| formula | unit cell, lab-measured |
|---|---|
| Cs2SeCl6 (Fm-3m, K2PtCl6 type) | a = 10.27 Å |
| Ag2Te (γ, cubic) | a = 5.29 Å |
| CdP2 (ZnP2 type) | a = 5.29 Å, c = 19.74 Å |
| SrTiO3 | a = 3.91 Å |
| ZrCr2 (Fd-3m, C15) | a = 7.21 Å |
| ZnAl2Te4 (defect chalcopyrite, structure assignment uncertain, 298 K) | a = 5.9 Å, c = 12.05 Å |
| Nb (bcc) | a = 3.29 Å |
| Li5GeN3 | a = 9.63 Å |
| Fe2C (orthorhombic) | a = 4.7 Å, b = 4.32 Å, c = 2.83 Å |
| Sr2LaF7 (Fm-3m, fluorite type) | a = 5.85 Å |
| PrTiO3 (orthorhombic) | a = 5.49 Å, b = 5.72 Å, c = 7.8 Å |
| Y2NiB9.4 (298 K) | a = 5.55 Å, b = 11.09 Å, c = 4.14 Å |
| K0.54Sn4.92Bi2.54Se9 (orthorhombic) | a = 4.21 Å, b = 14.01 Å, c = 32.45 Å |
| AlGeY (Pt2U type variant) | a = 4.05 Å, b = 10.44 Å, c = 5.76 Å |
| TiO2 (I41/amd, anatase) | a = 3.79 Å, c = 9.51 Å |
| Ni5P4 | a = 6.79 Å, c = 10.99 Å |